When Ag0.9647Zn0.0353 is measured, the bulk modulus is 101.4 GPa.
When Pd (298 K) is measured, the bulk modulus is 193.06 GPa.
When Cr2GeC (MAX 211) is measured, the bulk modulus is 169 GPa.
When Cu50Zr50 (amorphous) is measured, the bulk modulus is 101.2 GPa.
When Cu (99.9% purity, 293 K) is measured, the bulk modulus is 138 GPa.
When Mg0.8Fe0.2SiO3 (bronzite) is measured, the bulk modulus is 98.8 GPa.
When RbBr (Fm-3m, NaCl type) is measured, the bulk modulus is 13.8 GPa.
When MgAl2O4 (Fd-3m, spinel) is measured, the bulk modulus is 196.9 GPa.
When FeO (Fm-3m, B1 (NaCl type), nonstoichiometric FexO, hydrostatic compression, pressure derivative 4, 300 K) is measured, the bulk modulus is 146 GPa.
Researchers measured TlCl (Pm-3m, CsCl type, adiabatic, 300 K) and found that its bulk modulus is 24.04 GPa.
Researchers measured Li (cubic, from single-crystal elastic constants, 195 K) and found that its bulk modulus is 12 GPa.
Researchers measured As and found that its bulk modulus is 59 GPa.
Researchers measured KCl (Fm-3m, rock-salt) and found that its bulk modulus is 20.8 GPa.
When CaS (isothermal, 298 K) is measured, the bulk modulus is 56.7 GPa.
When KI (adiabatic, 298 K) is measured, the bulk modulus is 12.38 GPa.
When Al2O3 (R-3c, powder, corundum, minor contaminant compressed within PON, nonhydrostatic, 298 K) is measured, the bulk modulus is 234 GPa.